formula & method & Schottky defect formation energy [kcal/mol] \\
\hline
PbBr2 & experiment & 32 \\